Measured properties

In the laboratory, YRh4B4 (I4/mmm, body-centred tetragonal, high-pressure synthesised) shows a superconducting temperature of 10 K. According to lab measurements, Ti80Nb16Sb4 (cold-worked wire, quenched from 950 C before final working) has a superconducting temperature of 5.9 K. In the laboratory, NbN (zero magnetic field) shows a superconducting temperature of 16 K. According to lab measurements, YBa2Cu3O7 (film, zero resistance, 1 um film on LaAlO3 (100), annealed at 900 C) has a superconducting temperature of 90 K. According to lab measurements, Y0.9W0.1C1.45 (A2C3 structure, cubic) has a superconducting temperature of 14.5 K. In the laboratory, La1.85Sr0.15CuO4 (approximate value) shows a superconducting temperature of 38 K. In the laboratory, Bi2Sr2Ca2Cu3O10 (film, 2223, coevaporated, annealed 400 C 1 h, oxygen-deficient) shows a superconducting temperature of 78 K. According to lab measurements, Ta3Sn has a superconducting temperature of 6.4 K. According to lab measurements, HfMo2 (P63/mmc, C36) has a superconducting temperature of 0.07 K. According to lab measurements, B2LaRh3 (hP6 CaCu5 type) has a superconducting temperature of 2.82 K. In the laboratory, Tc shows a superconducting temperature of 7.46 K. In the laboratory, Hg0.8Tl0.2Ba2Ca2Cu3O8.42 (ceramic, Hg-1223, tetragonal, sintered in air, Hg-1223 dominant phase) shows a superconducting temperature of 121 K. In the laboratory, (Nb0.3Mo0.7)3Al (Pm-3n, Cr3Si type) shows a superconducting temperature of 2.73 K. According to lab measurements, RuSr2SmCu2O8 (P4/mbm, oxygen-deficient) has a superconducting temperature of 12 K. According to lab measurements, Au5Ba has a superconducting temperature of 0.7 K. According to lab measurements, In (mean free path 1179 nm) has a superconducting temperature of 3.367 K. According to lab measurements, YBa2Cu3O7 (oxygen-deficient (7-delta), optimum Tc) has a superconducting temperature of 93 K. According to lab measurements, V3Ga (argon-quenched from 1250 °C) has a superconducting temperature of 13.5 K. According to lab measurements, YBa2Cu3O7 (oxygen content 7-delta) has a superconducting temperature of 85 K. According to lab measurements, Mo (amorphous) has a superconducting temperature of 8.5 K. In the laboratory, NbN0.8 (tetragonal NbN) shows a superconducting temperature of 8.9 K. In the laboratory, YBa2Cu3O7 (film, oxygen-deficient O7-x, MBE film) shows a superconducting temperature of 82 K. According to lab measurements, C8K has a superconducting temperature of 0.145 K. According to lab measurements, IrV2 has a superconducting temperature of 1.39 K. In the laboratory, HgBa2CaCu2O6 (zero pressure) shows a superconducting temperature of 126.6 K. According to lab measurements, Dy0.16Ho0.17Er0.20Tm0.22Yb0.25Ba2Cu3O7 (whisker, zero-resistance Tc, oxygen content 7-δ) has a superconducting temperature of 88.8 K. In the laboratory, V3Al (Pm-3n, A15) shows a superconducting temperature of 9.6 K. In the laboratory, La2CuO4.08 (Fmmm, powder) shows a superconducting temperature of 32 K. According to lab measurements, Nb2Pd0.8Ru0.2S5 (polycrystal, nominal composition) has a superconducting temperature of 6.86 K. According to lab measurements, Nb (plastically deformed, 20% thickness reduction) has a superconducting temperature of 9.268 K. In the laboratory, TlBa2Ca2Cu3O9 (P4/mmm, highest Tc) shows a superconducting temperature of 130 K. In the laboratory, SrTiO3 (perovskite) shows a superconducting temperature of 0.39 K.